[experimental] KAlSi3O8 (orthoclase, natural mineral, second of two data sets): elastic constant C12 = 33.3 GPa
[experimental] Mo (adiabatic, 298 K): elastic constant C12 = 172.4 GPa
[experimental] SiO2 (Fd-3, dodecasil-3C): elastic constant C12 = 11 GPa
[experimental] BaSO4 (barite, 298 K): elastic constant C12 = 52.3 GPa
[experimental] Cu (adiabatic, 300 K): elastic constant C12 = 121.4 GPa
[experimental] TiN (cubic): elastic constant C12 = 165 GPa
[experimental] SiC (β (cubic), 298 K): elastic constant C12 = 142 GPa
[experimental] LiBr (Fm-3m, rock salt): elastic constant C12 = 18.8 GPa
[experimental] LiTaO3 (trigonal): elastic constant C12 = 44 GPa
[experimental] Cu (800 K): elastic constant C12 = 112.5 GPa
[experimental] NiTi (Pm-3m, B2): elastic constant C12 = 150 GPa
[experimental] Cu (Fm-3m, fcc, 298 K): elastic constant C12 = 119.9 GPa
[experimental] Pd (Fm-3m, fcc): elastic constant C12 = 171 GPa
[experimental] Nb: elastic constant C12 = 125.6 GPa
[experimental] TlBr (298 K): elastic constant C12 = 14.58 GPa
[experimental] InSb: elastic constant C12 = 35.31 GPa